Na0.52K0.435Li0.045Nb0.905Sb0.045Ta0.05O3 (ceramic) by measurement -> piezoelectric coefficient d33 308 pC/N
Bi4Ti3O12 (film, screen-printed thick-film ceramic) by measurement -> piezoelectric coefficient d33 4 pC/N
Pb0.965La0.025Ti0.965Mn0.01O2.9525 (ceramic, tetragonal perovskite, poled ceramic, 298 K) by measurement -> piezoelectric coefficient d33 51 pC/N
K0.5Na0.5NbO3 (ceramic, perovskite, 2 mol% Ba-doped with 0.5 mol% MnO added) by measurement -> piezoelectric coefficient d33 124 pC/N